{"formula": "TlI (α, 298 K)", "source": "experimental", "standard entropy [cal/(mol K)]": 30.52}
{"formula": "Sn (II)", "source": "experimental", "standard entropy [cal/(mol K)]": 10.55}
{"formula": "Pb3O4 (298 K)", "source": "experimental", "standard entropy [cal/(mol K)]": 50.66}
{"formula": "Be (298 K)", "source": "experimental", "standard entropy [cal/(mol K)]": 2.26}
{"formula": "MgO (periclase, macrocrystalline, 298 K)", "source": "experimental", "standard entropy [cal/(mol K)]": 6.44}
{"formula": "Ca(IO3)2(H2O)6 (298 K)", "source": "experimental", "standard entropy [cal/(mol K)]": 108}
{"formula": "NiSe1.143 (298 K)", "source": "experimental", "standard entropy [cal/(mol K)]": 18.44}
{"formula": "NiSe1.25 (298 K)", "source": "experimental", "standard entropy [cal/(mol K)]": 19.14}
{"formula": "SiO2 (α-tridymite, orthorhombic, 298 K)", "source": "experimental", "standard entropy [cal/(mol K)]": 10.5}
{"formula": "Fe (α, 298 K)", "source": "experimental", "standard entropy [cal/(mol K)]": 6.49}
{"formula": "Ag2O2 (298 K)", "source": "experimental", "standard entropy [cal/(mol K)]": 28}
{"formula": "LaMg (298 K)", "source": "experimental", "standard entropy [cal/(mol K)]": 22.35}
{"formula": "ICl (P21/c, α, 298 K)", "source": "experimental", "standard entropy [cal/(mol K)]": 23.405}
{"formula": "MnBr2 (CdI2 type, 298 K)", "source": "experimental", "standard entropy [cal/(mol K)]": 33}
{"formula": "Li2MoO4 (298 K)", "source": "experimental", "standard entropy [cal/(mol K)]": 30}
{"formula": "CdBr2(H2O)4 (298 K)", "source": "experimental", "standard entropy [cal/(mol K)]": 74.7}
{"formula": "MgTiO3 (R-3, geikielite, 298.15 K)", "source": "experimental", "standard entropy [cal/(mol K)]": 17.82}
{"formula": "ZrN (298 K)", "source": "experimental", "standard entropy [cal/(mol K)]": 9.2}
{"formula": "CuCl2 (298 K)", "source": "experimental", "standard entropy [cal/(mol K)]": 27}
{"formula": "MgSiO3 (clino-enstatite, 298 K)", "source": "experimental", "standard entropy [cal/(mol K)]": 16.22}
{"formula": "CaSO4(H2O)0.5 (α, macro form, 298 K)", "source": "experimental", "standard entropy [cal/(mol K)]": 31.2}
{"formula": "ZnSO4 (Pnma, zinkosite, 298.15 K)", "source": "experimental", "standard entropy [cal/(mol K)]": 27}
{"formula": "H3PO4(H2O)0.5 (298.15 K)", "source": "experimental", "standard entropy [cal/(mol K)]": 30.87}
{"formula": "FeO(OH) (goethite)", "source": "experimental", "standard entropy [cal/(mol K)]": 14.43}